{"formula": "CdGa2Se4 (I-4, thiogallate, allowed transition, optical, 300 K)", "source": "lab-measured", "smallest direct gap [eV]": 2.3}
{"formula": "GaP (F-43m, zincblende, 300 K)", "source": "lab-measured", "smallest direct gap [eV]": 2.8}
{"formula": "AlSb", "source": "lab-measured", "smallest direct gap [eV]": 2.3}
{"formula": "Si28C15N57 (film, nanocrystalline layer on amorphous layer, piezoreflectance)", "source": "lab-measured", "smallest direct gap [eV]": 4.4}
{"formula": "CdO (polycrystal, Burstein-shifted, degenerate n-type, 0.9-1.6e20 electrons per cm3, photocurrent quantum-yield spectra)", "source": "lab-measured", "smallest direct gap [eV]": 2.3}
{"formula": "CdIn2Se4 (P-42m, pseudocubic, optical, 300 K)", "source": "lab-measured", "smallest direct gap [eV]": 1.7}
{"formula": "C (Fd-3m, diamond, onset of direct absorption, natural diamond, optical absorption)", "source": "lab-measured", "smallest direct gap [eV]": 7.1}
{"formula": "Ga0.15Al0.85As (composition approximate)", "source": "lab-measured", "smallest direct gap [eV]": 2.6}
{"formula": "Pb0.95Mn0.05Te (Fm-3m, NaCl type, same for p-type and n-type samples, optical, 298 K)", "source": "lab-measured", "smallest direct gap [eV]": 0.4}
{"formula": "FeSi2 (film, β, strained epitaxial film on Si(111), Y-point direct transition, photoreflectance, 77 K)", "source": "lab-measured", "smallest direct gap [eV]": 0.9}
{"formula": "C (Fd-3m, diamond, type IIb, optical, 133 K)", "source": "lab-measured", "smallest direct gap [eV]": 7.1}
{"formula": "AlSb (300 K)", "source": "lab-measured", "smallest direct gap [eV]": 2.3}
{"formula": "FeSi2 (Cmce, β)", "source": "lab-measured", "smallest direct gap [eV]": 0.8}
{"formula": "Ga2O3 (β, E parallel to c, Mg-doped (010) substrate, absorption edge, polarized transmittance, along c, 298 K)", "source": "lab-measured", "smallest direct gap [eV]": 4.5}
{"formula": "SrO (Fm-3m, NaCl type, direct gap at X point, 2 K)", "source": "lab-measured", "smallest direct gap [eV]": 5.8}
{"formula": "Bi (L-point gap of a semimetal, indirect band overlap, 0 K)", "source": "lab-measured", "smallest direct gap [eV]": 0.014}
{"formula": "Cu3N (film, deposited in pure N2 at 5.0 Pa, Tauc plot)", "source": "lab-measured", "smallest direct gap [eV]": 2.1}
{"formula": "Si (Fd-3m, diamond, at zone centre, 0 K)", "source": "lab-measured", "smallest direct gap [eV]": 3.4}
{"formula": "Cu2ZnSiSe4 (Pmn21, wurtz-stannite, 300 K)", "source": "lab-measured", "smallest direct gap [eV]": 2.3}
{"formula": "AlAs (Γ valley, unstrained bulk)", "source": "lab-measured", "smallest direct gap [eV]": 3.0}